Fe5C2 (χ (Hägg carbide), monoclinic) | lab-measured | magnetic order ferromagnetic
FeCr2O4 | lab-measured | magnetic order ferrimagnetic
NdMnO3 (Pnma, orthorhombic) | lab-measured | magnetic order antiferromagnetic
Fe0.068Ni0.932Cl2 (oblique antiferromagnetic phase, 4.2 K) | lab-measured | magnetic order antiferromagnetic